[experimental] NbF5: melting point = 79 °C
[experimental] Tl2S: melting point = 443 °C
[experimental] Li2UCl6: melting point = 448 °C
[experimental] Pb (approximate value): melting point = 327 °C